Laboratory data

## Cu0.72Zn0.28 (α, chemical interdiffusion coefficient, for Zn, 997 to 1188 K)
Experimental results
diffusion prefactor D0: 0.016 cm²/s

## Nb (for N, 423 to 573 K)
Experimental results
diffusion prefactor D0: 0.0086 cm²/s

## Fe0.851Ni0.149 (polycrystal, for W)
Experimental results
diffusion prefactor D0: 1.1 cm²/s

## Ge (interstitial, for Cu, 1023 to 1173 K)
Experimental results
diffusion prefactor D0: 0.00019 cm²/s

## Fe (Im-3m, α (bcc), dilute, for Cr, 1073 to 1173 K)
Experimental results
diffusion prefactor D0: 8.52 cm²/s

## Si (neutral-vacancy component only, for B)
Experimental results
diffusion prefactor D0: 0.037 cm²/s

## Al0.6Zn0.4 (polycrystal, for Zn, 632 to 714 K)
Experimental results
diffusion prefactor D0: 0.17 cm²/s

## Fe (γ, for N)
Experimental results
diffusion prefactor D0: 0.91 cm²/s